Laboratory data

[experimental] Er4O4Se3 (X-ray density): density = 8.48 g/cm³
[experimental] Hf3Al2: density = 9.941 g/cm³
[experimental] Li2MnSnS4 (β, monoclinic, calculated from X-ray cell): density = 2.981 g/cm³
[experimental] Co (hexagonal): density = 8.84 g/cm³